| formula | unit cell, experimental |
|---|---|
| MoNbTaVW (bcc) | a = 3.183 Å |
| Cu1.6Ge1.4As1.2Se1.8 (F-43m, sphalerite) | a = 5.56 Å |
| GdBO3 (vaterite type, orthorhombic cell, possibly hexagonal) | a = 3.829 Å, b = 6.632 Å, c = 8.89 Å |
| (NH4)2B3PO7(OH)2 (monoclinic) | a = 4.426 Å, b = 12.772 Å, c = 16.082 Å |
| BaFBr (P4/nmm, PbFCl type) | a = 4.503 Å, c = 7.435 Å |
| Rh3Si2 (B8) | a = 3.94 Å, c = 5.047 Å |
| Fe0.75Ge0.25 (powder, bcc, mechanically alloyed 20 h, disordered supersaturated solid solution, 7 nm grains, 298 K) | a = 2.9 Å |
| FeP2 (loellingite, 298 K) | c = 2.724 Å |
| Cu (fcc, approximate, near copper's melting point) | a = 3.688 Å |
| CoF2 (P42/mnm, rutile) | a = 4.695 Å, c = 3.18 Å |
| Mg2Nd (Fd-3m, Cu2Mg type) | a = 8.662 Å |
| NaFe3Al6B3Si6O27(OH)4 (R3m, schorl (tourmaline), 298 K) | a = 16.032 Å, c = 7.149 Å |